Task: give the experimental result for HgCl2.
Answer: heat of fusion 18 kJ/mol